Laboratory data

Measurements on U (298 K) yield a thermal conductivity of 27.5 W/(m K).
Measurements on Cd (listed for metal coatings, 298 K) yield a thermal conductivity of 96.8 W/(m K).
Measurements on Pt (bulk, 300 K) yield a thermal conductivity of 71.6 W/(m K).
By experiment, one obtains for In0.914Pb0.086 (194 K) a thermal conductivity of 41 W/(m K).
By experiment, one obtains for ZnO (liquid route synthesis, fine-grained, 1000 K) a thermal conductivity of 7 W/(m K).
Measurements on TiO2 (P42/mnm, rutile, in the basal plane, 20 K) yield a thermal conductivity of 690 W/(m K).
By experiment, one obtains for Al2SiO5 (andalusite, crystal orientation unknown, 273 K) a thermal conductivity of 11 W/(m K).
Measurements on LiTaO3 (298 K) yield a thermal conductivity of 3.9 W/(m K).
By experiment, one obtains for Cr (1000 K) a thermal conductivity of 65.4 W/(m K).
Measurements on C (graphite, room temperature or 0-100 C mean) yield a thermal conductivity of 142 W/(m K).
Measurements on VN0.75 (300 K) yield a thermal conductivity of 13.6 W/(m K).
By experiment, one obtains for Ni (commercial purity, 99.5% Ni, 373 K) a thermal conductivity of 82.8 W/(m K).